According to lab measurements, Pr6O11 (3d5/2, for Pr) has a core-level binding energy of 932.4 eV.

In the laboratory, MnPS3 (2p3/2, C 1s at 285.0 eV, for Mn) shows a core-level binding energy of 641.9 eV.

According to lab measurements, Ni (2p3/2, metallic component under thin transpassive oxide film, for Ni) has a core-level binding energy of 852.1 eV.

According to lab measurements, Nd(OH)3 (film, 1s, in surface oxide layer on oxidised MgNd alloy, for O) has a core-level binding energy of 532 eV.

According to lab measurements, Pb (4p3/2, for Pb) has a core-level binding energy of 644 eV.

According to lab measurements, Ba (4p3/2, for Ba) has a core-level binding energy of 180 eV.

According to lab measurements, SiO2 (1s, C 1s = 285.0 eV reference, for O) has a core-level binding energy of 532.7 eV.

In the laboratory, Se76Te20Sb4 (3d3/2, approximate, surface not sputtered, for Sb) shows a core-level binding energy of 539 eV.

In the laboratory, HgF2 (5d, relative to vacuum, charging corrected, for Hg) shows a core-level binding energy of 14.3 eV.

In the laboratory, YbTaO4 (4f, ionization energy from vacuum level, lower-energy peak, for Yb) shows a core-level binding energy of 15.7 eV.

In the laboratory, BiOCl (powder, tetragonal, 2p1/2, for Cl) shows a core-level binding energy of 199.5 eV.

In the laboratory, Al2O3 (amorphous, film, 2p, for Al) shows a core-level binding energy of 74.4 eV.